Q: What density has been measured for Na (293 K)?
A: 0.978 g/cm³.

Task: give the experimental result for BN (F-43m, cubic (zincblende)).
Answer: density 3.5 g/cm³

Task: give the experimental result for AlSb.
Answer: density 4.28 g/cm³

Q: What density has been measured for Fe2(OH)2(SO4)2(H2O)7 (hohmannite)?
A: 2.2 g/cm³.